Zr(KPO4)2 (polycrystal, α, anhydrous, pressed disc, interlayer spacing 9.02 A, for K) | measured | activation energy of ionic conduction 20.9 kcal/mol
Cu2CdI4 (for Cu, 581 K) | measured | activation energy of ionic conduction 9.22 kcal/mol
Zr0.85Sm0.3O2.15 (for O) | measured | activation energy of ionic conduction 26.1 kcal/mol
Al2O3 (cation defect mobility, oxidizing conditions, includes divalent-doped crystals, for Al) | measured | activation energy of ionic conduction 67 kcal/mol
KHF2 (β, for H, 466 to 520 K) | measured | activation energy of ionic conduction 20.9 kcal/mol
KHSO4 (for H) | measured | activation energy of ionic conduction 15.2 kcal/mol
RbNb2O5F (ceramic, pyrochlore-related, for Rb, 573 to 973 K) | measured | activation energy of ionic conduction 15 kcal/mol
NaAl11O17 (P63/mmc, beta alumina, from fit of conductivity times T, for Na, 123 to 1093 K) | measured | activation energy of ionic conduction 3.79 kcal/mol
NH4Cl (solid, for H, 403 to 453 K) | measured | activation energy of ionic conduction 29 kcal/mol
AgAl11O17 (P63/mmc, beta alumina, for Ag, 298 to 1073 K) | measured | activation energy of ionic conduction 3.87 kcal/mol
KAg4I5 (α, approximate, above the α transition, for Ag) | measured | activation energy of ionic conduction 3 kcal/mol
RbTaWO6 (ceramic, pyrochlore-related, for Rb, 573 to 973 K) | measured | activation energy of ionic conduction 21 kcal/mol